## RhBe (Pm-3m, B2)
Experimental results
unit cell: a = 2.74 Å

## Pt2ZnCd (P4/mmm, powder)
Experimental results
unit cell: a = 2.9 Å, c = 7.24 Å

## SbI3 (R-3, powder, trigonal (red), AsI3 type, 298 K)
Experimental results
unit cell: a = 7.49 Å, c = 20.93 Å

## AuIn2 (Fm-3m, fluorite type)
Experimental results
unit cell: a = 6.51 Å

## Y2O3 (cubic)
Experimental results
unit cell: a = 10.62 Å

## Tl2Ba2CuO6 (orthorhombic)
Experimental results
unit cell: a = 5.47 Å, b = 5.47 Å, c = 23.24 Å

## Ca(UO2)4(AsO4)2(OH)4(H2O)6 (arsenuranylite)
Experimental results
unit cell: a = 15.4 Å, b = 17.4 Å, c = 13.77 Å

## NdS2 (P4/nmm, Cu2Sb type)
Experimental results
unit cell: a = 4.02 Å, c = 8.03 Å

## H2O (ice Ic (cubic), 143 K)
Experimental results
unit cell: a = 6.35 Å

## CaTiO3 (orthorhombic perovskite, pseudo-monoclinic perovskite subcell, a = b, not the orthorhombic cell, 293 K)
Experimental results
unit cell: a = 3.83 Å

## ThZn9 (P6/mmm, D2d)
Experimental results
unit cell: a = 5.24 Å, c = 4.45 Å

## KCuZnTe2 (tetragonal)
Experimental results
unit cell: a = 4.27 Å, c = 14.91 Å

## Ce0.5Pr1.5PbSi2S8 (trigonal)
Experimental results
unit cell: a = 8.98 Å, c = 26.67 Å

## Nb0.510N0.490 (Fm-3m, film, B1 (NaCl type))
Experimental results
unit cell: a = 4.39 Å

## (NH4)2OsCl6 (Fm-3m, cubic)
Experimental results
unit cell: a = 9.88 Å

## DyI3 (R-3, BiI3 type)
Experimental results
unit cell: a = 7.49 Å, c = 20.83 Å

## CaNdAlO4 (tetragonal)
Experimental results
unit cell: a = 3.69 Å, c = 12.15 Å

## Ti0.754Zr0.134Cr0.112N (film, arc-deposited coating under residual compressive stress, 298 K)
Experimental results
unit cell: a = 4.28 Å

## AuGa2 (Fm-3m, C1)
Experimental results
unit cell: a = 6.08 Å

## Li2In2SiS6 (monoclinic)
Experimental results
unit cell: a = 12.07 Å, b = 7.02 Å, c = 12.08 Å

## Cd0.20Hg0.80Te
Experimental results
unit cell: a = 6.46 Å

## Cu15Si4 (cubic)
Experimental results
unit cell: a = 9.71 Å

## Ru2Si3 (Ru2Si3 type, orthorhombic, 300 K)
Experimental results
unit cell: a = 11.06 Å, b = 8.93 Å, c = 5.53 Å

## Nb6Sn5 (β-Ti6Sn5 type, orthorhombic)
Experimental results
unit cell: c = 16.84 Å

## LiSbF6 (R-3, rhombohedral)
Experimental results
unit cell: a = 5.18 Å, c = 13.6 Å

## Mn0.2Mg0.8Fe2O4 (ceramic)
Experimental results
unit cell: a = 8.38 Å

## In3SbTe2 (cubic, metastable at room temperature, quenched)
Experimental results
unit cell: a = 6.13 Å

## InN (P63mc, wurtzite)
Experimental results
unit cell: a = 3.54 Å, c = 5.7 Å

## BeAlSiO4(OH) (euclase)
Experimental results
unit cell: a = 4.62 Å, b = 14.24 Å, c = 4.75 Å

## Tc (P63/mmc, hcp, A3, 293 K)
Experimental results
unit cell: a = 2.74 Å, c = 4.39 Å

## Tb2GeSe5 (α, tetragonal)
Experimental results
unit cell: a = 4.12 Å, c = 8.36 Å

## Sr1.98Eu0.02IrO4 (I41/acd, powder, tetragonal)
Experimental results
unit cell: a = 5.5 Å, c = 25.82 Å